Experimental results

PbTiO3 (film, at 490 nm, 298 K) by measurement -> refractive index 2.8
ZnS (average index, visible light) by measurement -> refractive index 2.4
ZnS (film) by measurement -> refractive index 2.4258
BaB2O4 (at 633 nm, in the basal plane) by measurement -> refractive index 1.669
Na3Mg(PO4)(CO3) (at 589 nm, bradleyite) by measurement -> refractive index 1.525
FeSiO3 (at 589 nm, clinoferrosilite, synthetic, least principal value) by measurement -> refractive index 1.764
NaAl(CO3)(OH)2 (at 589 nm, dawsonite, Albania natural crystal, least principal value) by measurement -> refractive index 1.462
NaSi11O20.5(OH)4(H2O)3 (at 589 nm, kenyaite) by measurement -> refractive index 1.48
CdS (P63mc, at 850 nm, wurtzite) by measurement -> refractive index 2.38
CdHg(SCN)4 (at 656.3 nm, in the basal plane, 293 K) by measurement -> refractive index 1.9636
Sn (at 589.3 nm, bulk metal) by measurement -> refractive index 1.28
KBe2BO3F2 (at 400 nm, along c) by measurement -> refractive index 1.41
Al2O3 (at 2940 nm, sapphire) by measurement -> refractive index 1.72
CuGaSe2 (film, at 2480 nm) by measurement -> refractive index 2.5
Rb2Mn(SO4)2(H2O)6 (at 718 nm, middle principal value) by measurement -> refractive index 1.4769
Na0.66Mg2.6Si4O10F2 (powder, at 589 nm, synthetic fluorine hectorite, 293 K) by measurement -> refractive index 1.55
NH4H2PO4 (at 623.4 nm, along c, 298 K) by measurement -> refractive index 1.4775
Ru (at 886 nm, along c) by measurement -> refractive index 4.02
RbMnCl3 (at 589 nm, greatest principal value) by measurement -> refractive index 1.712
LiAlO2 (at 633 nm, γ, in the basal plane) by measurement -> refractive index 1.6197
Al2OH(PO4)SO4(H2O)9 (at 589 nm, middle principal value) by measurement -> refractive index 1.484
Al2(SO4)3(H2O)16 (at 589 nm, alunogen, least principal value, 298 K) by measurement -> refractive index 1.474
Na0.16Ca0.84Al1.84Si2.16O8 (at 589 nm, bytownite (plagioclase), natural mineral, minor K and Fe, greatest principal value) by measurement -> refractive index 1.582
(NH4)2Cd(SO4)2(H2O)6 (at 589 nm, greatest principal value) by measurement -> refractive index 1.4959